GaN (P63mc, wurtzite) | experimental | spin-orbit splitting of the valence band 15 meV
ZnO (P63mc, wurtzite, quasi-cubic model, crystal-field splitting separate) | experimental | spin-orbit splitting of the valence band -8.7 meV